Experimental results

By experiment, one obtains for CoCl2(H2O)6 (monoclinic) a melting point of 87 °C. Measurements on Al(PO3)3 yield a melting point of 1489 °C. By experiment, one obtains for Yb5Sn3S12 (orthorhombic, incongruent) a melting point of 977 °C. By experiment, one obtains for Ti3O (hcp solid solution, maximum, at 25 at.% O) a melting point of 1900 °C. Measurements on NaSCN yield a melting point of 307.5 °C. Measurements on Th2N3 (La2O3 type) yield a melting point of 1750 °C. By experiment, one obtains for Be (Im-3m, bcc) a melting point of 1289 °C. By experiment, one obtains for NH4Cl(NH3)3 (solid, congruent, ammoniate in salt-ammonia system) a melting point of 10.7 °C. Measurements on HoB12 (cubic) yield a melting point of 2100 °C. Measurements on BeO yield a melting point of 2550 °C. Measurements on SbBr3 (P212121) yield a melting point of 97 °C. Measurements on Li yield a melting point of 181 °C. Measurements on P (white, alpha-P4, ultrapure) yield a melting point of 44.25 °C. Measurements on MgI2 yield a melting point of 634 °C. Measurements on Ca(NO3)2(H2O)4 yield a melting point of 41 °C. By experiment, one obtains for Po (approximate) a melting point of 255 °C. Measurements on La2Ge3Se9 (incongruent (peritectic)) yield a melting point of 760 °C. Measurements on AlCl3 (above the sublimation point, so under pressure) yield a melting point of 192.6 °C. Measurements on Cu2ZnSnSe4 (incongruent, peritectic formation) yield a melting point of 805 °C. By experiment, one obtains for Na2HPO4(H2O)12 a melting point of 38 °C. Measurements on Bi2O3 (δ) yield a melting point of 804 °C. Measurements on LiSn2 (incongruent) yield a melting point of 326 °C. Measurements on ThSe yield a melting point of 1880 °C. Measurements on Bi (R-3m, rhombohedral) yield a melting point of 271.3 °C. By experiment, one obtains for Na4GeS4 (incongruent) a melting point of 666 °C. By experiment, one obtains for Mg (hcp) a melting point of 650 °C. By experiment, one obtains for Re (P63/mmc, hcp) a melting point of 3150 °C. By experiment, one obtains for P2S5 (P4S10) a melting point of 286 °C. By experiment, one obtains for MoS2 (hexagonal) a melting point of 2375 °C. By experiment, one obtains for MgSiO3 a melting point of 1580 °C. Measurements on P (white, under water) yield a melting point of 44 °C. By experiment, one obtains for Na6ZnS4 (incongruent) a melting point of 820 °C.